Reported measurements

formula & method & density [g/cm³] \\
\hline
Ca5(PO4)3OH (hydroxylapatite, hexagonal) & experiment & 3.2 \\
Fe5(H2O)4(PO4H)2(PO4)2 (C2/c, hureaulite, X-ray density) & experiment & 3.3 \\
SrZrO3 (cubic, theoretical density) & experiment & 5.5 \\
KAlSi3O8 (P-1, microcline, calculated from X-ray cell) & experiment & 2.6 \\